Values from experiment

According to lab measurements, GaAs (direct gap, 300 K) has a pressure slope of the gap of 126 meV/GPa.

In the laboratory, Ge (indirect, valence band to L minimum) shows a pressure slope of the gap of 50 meV/GPa.

According to lab measurements, InP (F-43m, zincblende, direct gap, linear coefficient of quadratic fit, absorption and luminescence, 298 K) has a pressure slope of the gap of 84 meV/GPa.

In the laboratory, GaSb (F-43m, zincblende) shows a pressure slope of the gap of 145 meV/GPa.

In the laboratory, GaAs (direct gap E0, linear coefficient) shows a pressure slope of the gap of 108 meV/GPa.

According to lab measurements, GaN (F-43m, zincblende) has a pressure slope of the gap of 43 meV/GPa.

In the laboratory, GaAs (direct gap at Gamma, low temperature, photoluminescence) shows a pressure slope of the gap of 107 meV/GPa.

According to lab measurements, GaN (P63mc, wurtzite, linear term of quadratic fit) has a pressure slope of the gap of 42 meV/GPa.

According to lab measurements, GaN (P63mc, wurtzite) has a pressure slope of the gap of 44 meV/GPa.

In the laboratory, GaAs (direct gap) shows a pressure slope of the gap of 107.3 meV/GPa.

In the laboratory, ZnO (P63mc, powder, wurtzite, A-exciton ground state, micron-size particles, optical absorption) shows a pressure slope of the gap of 23.6 meV/GPa.

According to lab measurements, BiFeO3 (rhombohedral, below 3.4 GPa, optical absorption under pressure) has a pressure slope of the gap of -58 meV/GPa.

In the laboratory, PbTe (Fm-3m, halite) shows a pressure slope of the gap of -70 meV/GPa.

In the laboratory, GaAs (direct gap, linear term of quadratic fit, from near-band-edge emission, photoluminescence, 10 K) shows a pressure slope of the gap of 122 meV/GPa.

According to lab measurements, Al0.25Ga0.75As (linear coefficient of quadratic fit, photoluminescence) has a pressure slope of the gap of 122 meV/GPa.

According to lab measurements, Ge has a pressure slope of the gap of 48 meV/GPa.